Measured properties

As measured, KCl (Fm-3m, rock-salt, 8 K) is found to have a linear thermal expansion coefficient of 0.025 10⁻⁶/K. WSi2 was studied experimentally, and its linear thermal expansion coefficient equals 7.8 10⁻⁶/K. As measured, Rh (Fm-3m, fcc (A1), 273 to 373 K) is found to have a linear thermal expansion coefficient of 8.5 10⁻⁶/K. As measured, (La0.8Sr0.2)1.1FeO3 (ceramic, perovskite, oxygen-deficient (3-delta), 298 to 1273 K) is found to have a linear thermal expansion coefficient of 9.91 10⁻⁶/K. Sr3B2SiO8 (powder, along a, 923 K) was studied experimentally, and its linear thermal expansion coefficient equals -1.3 10⁻⁶/K. As measured, CsI is found to have a linear thermal expansion coefficient of 55 10⁻⁶/K. Zn (treated as isotropic) was studied experimentally, and its linear thermal expansion coefficient equals 29.7 10⁻⁶/K. Al2TiO5 (listed at 1000 °C, unclear if mean; very low below 300 °C, along c) was studied experimentally, and its linear thermal expansion coefficient equals -2.6 10⁻⁶/K. As measured, InSe (in the basal plane, 150 K) is found to have a linear thermal expansion coefficient of 11.25 10⁻⁶/K. As measured, GaN (α, along c, 300 K) is found to have a linear thermal expansion coefficient of 4.5 10⁻⁶/K. As measured, W (3600 K) is found to have a linear thermal expansion coefficient of 11.6 10⁻⁶/K. As measured, MgO (ceramic, not stated whether mean up to T, 1273 K) is found to have a linear thermal expansion coefficient of 14.2 10⁻⁶/K.